compound & method & bond length [Å] \\
\hline
NiP3 (Im-3, skutterudite, shorter edge of pnicogen ring, for P-P) & experiment & 2.216 \\
NaF (for Na-F) & experiment & 2.307 \\
Ca3Fe3.5V1.5O12 (Ia-3d, powder, garnet, octahedral Fe site, for Fe-O) & experiment & 2.058 \\
AgCNO (rhombohedral, fulminate, for N-O) & experiment & 1.2 \\